BaTiO3 (Pm-3m, cubic perovskite, cubic, 474 K) | measured | unit cell a = 4.012 Å
IrI3 (AlCl3 type, stacking disordered) | measured | unit cell a = 6.74 Å, b = 11.75 Å, c = 6.8 Å
Cs2S2O6 (K1_2 type) | measured | unit cell a = 6.34 Å, c = 11.56 Å
Cr5B3 (tetragonal) | measured | unit cell c = 10.115 Å
Y0.88Th0.12B6 (cubic) | measured | unit cell a = 4.101 Å
ZnSe (zincblende, 298 K) | measured | unit cell a = 5.653 Å
Cr23C6 (cubic, reaction layer in SiC/Cr diffusion bond) | measured | unit cell a = 10.625 Å
Fe23C3B3 (Fm-3m, Cr23C6 type, carbon-rich side, approximate composition) | measured | unit cell a = 10.59 Å
YBa2Cu3O7 (film, 300 nm c-axis film on (100) SrTiO3) | measured | unit cell c = 11.689 Å
CuIn3Se5 (F-43m, cubic) | measured | unit cell a = 5.798 Å
Cu3Sn (orthorhombic long-period superstructure) | measured | unit cell c = 4.34 Å
YCrO3 (GdFeO3 type) | measured | unit cell a = 5.247 Å, b = 5.518 Å, c = 7.54 Å
SbSBr (298 K) | measured | unit cell a = 8.2 Å, b = 9.7 Å, c = 3.95 Å
TlBr (cubic) | measured | unit cell a = 3.978 Å
La6B4N10 (monoclinic) | measured | unit cell a = 9.719 Å, b = 14.794 Å, c = 7.623 Å
Nd7O6(BO3)(PO4)2 (monoclinic) | measured | unit cell a = 6.862 Å